Values from experiment

Researchers measured ICl3 (bridging bond in planar I2Cl6 dimer, for I-Cl) and found that its bond length is 2.72 Å.
Researchers measured P4S3 (Pnma, mean of P-S distances, for P-S) and found that its bond length is 2.1 Å.
When XeF4 (solid, for Xe-F) is measured, the bond length is 1.95 Å.
When NaPd3Sn2 (P6/mmm, CeCo3B2 type, for Pd-Sn) is measured, the bond length is 2.69 Å.
When Na0.21Nb6Cl10.5O3 (mean within Nb6 cluster, for Nb-Nb) is measured, the bond length is 2.961 Å.
Researchers measured V7O13 (P-1, Magnéli phase, triclinic, V5-V7 sites, in chain, metallic phase, for V-V, 298 K) and found that its bond length is 2.81 Å.
Researchers measured SrFeO3 (perovskite, for Fe-O, 300 K) and found that its bond length is 1.935 Å.
When PuAl2 (Fd-3m, Cu2Mg type, Al-rich, for Pu-Al) is measured, the bond length is 3.254 Å.
Researchers measured Xe (Fm-3m, fcc, for Xe-Xe, 88 K) and found that its bond length is 4.42 Å.
When Pb3UO6 (Pnma, powder, shortest U-O distance, for U-O) is measured, the bond length is 1.991 Å.
Researchers measured WC (for W-C) and found that its bond length is 2.22 Å.
When Mn2O3 (Ia-3, Mn2O3 type, mean distance, six-coordinate metal, for Mn-O) is measured, the bond length is 2.01 Å.
When KHF2 (F to F across hydrogen bond, for F-F) is measured, the bond length is 2.292 Å.
Researchers measured Li2SO4(H2O) (mean over LiO4 tetrahedron, first Li site, for Li-O) and found that its bond length is 1.959 Å.
When TiSe (NiAs type, for Ti-Se) is measured, the bond length is 2.58 Å.
When CaAl2Si6O16(H2O)4 (yugawaralite, mean over one SiO4 tetrahedron, for Si-O) is measured, the bond length is 1.62 Å.